Reported measurements

| composition | magnetic anisotropy constant [MJ/m³], measured |
|---|---|
| Fe (K1, 298 K) | 0.047 |
| Co17Y2 (298 K) | -0.34 |
| Ni | -0.0042 |
| MnBi | 1.2 |
| Gd0.982Tb0.018 (hexagonal, K1; composition given as 1.8 wt% Tb, 190 K) | -0.29 |
| BaFe18O27 (P63/mmc, polycrystal, W, K1, crystal-oriented sample, 293 K) | 0.3 |
| Mg0.075Ti0.51Fe2.415O4 (Fd-3m, spinel, natural crystal, 298 K) | -0.00096 |
| Co5Y (300 K) | 5.7 |
| BaFe12O19 (M-type hexagonal ferrite, K1, c-axis anisotropy) | 0.32 |
| Co | 0.5 |
| Co (hcp) | 0.45 |
| Mn0.4Fe2.6O4 (90 K) | -0.017 |
| Y2Fe14BH1.68 (K1, 293 K) | 0.78 |
| La2Fe14B (4.2 K) | 0.7 |
| Y2Co17 (R-3m, Th2Zn17 type) | -0.34 |
| Mn0.31Zn0.39Fe2.3O4 (200 K) | -0.0082 |
| Ni0.5Zn0.5Fe2O4 (Fd-3m, spinel) | -0.003 |
| MnAl (P4/mmm, L1_0, uniaxial Ku, 300 K) | 1.7 |
| Fe0.2Co0.15Ni0.65 (473 K) | -0.0001 |
| Mn0.91Co0.094Fe1.97O4 (K1, 200 K) | 0.04075 |
| BaFe12O19 (K1, approximate) | 0.25 |
| Co0.73Fe2.27O4 | 0.43 |
| Sm3Fe5O12 (garnet, cubic K1, 4.2 K) | -4 |
| Ni49.3Mn29.9Ga20.8 (NM martensite) | -0.22 |
| BaFe12O19 (powder, magnetoplumbite, uniaxial Ku) | 0.32 |
| BaGa0.8Fe11.2O19 (P63/mmc, M structure (magnetoplumbite), K1, 298 K) | 0.29 |
| CrTe (4 K) | 0.55 |
| MnAl (298 K) | 1.7 |
| NiFe2O4 (K1, 88 K) | -0.0106 |
| Ni49.2Mn29.6Ga21.9 (NM martensite) | -0.217 |
| La2Co14B (K1, 4.2 K) | -1.3 |
| SrFe12O19 (P63/mmc, magnetoplumbite, 298 K) | 0.35 |